Measured properties

B50Ti1.87 (P42/nnm, I-tetragonal boron type) | measured | density 2.645 g/cm³
Cu69.4Al27.2Ni3.4 | measured | density 6.78 g/cm³
AmO2 (printed as specific gravity) | measured | density 11.7 g/cm³
SrTeO3 | measured | density 4.82 g/cm³
Ti3SiC2 (theoretical (X-ray) density) | measured | density 4.52 g/cm³
NaAl(SO4)2(H2O)12 (alum, 293 K) | measured | density 1.675 g/cm³
CuK2(SO4)2(H2O)6 (298 K) | measured | density 2.22 g/cm³
Cu (polycrystal, wrought, commercial-purity C11000) | measured | density 8.9 g/cm³
CaLiAl2(Si2BeAl)O10(OH)2 (bityite, calculated from X-ray cell) | measured | density 3.12 g/cm³
RbNa3(MoO4)2(H2O)9 (298 K) | measured | density 2.14 g/cm³
Mg3Si4O10(OH)2 (talc, mineral specific gravity) | measured | density 2.8 g/cm³
Se (one allotrope, not named, 293 K) | measured | density 4.79 g/cm³